TiO2 (tetragonal) | lab-measured | Knoop hardness 10.8 GPa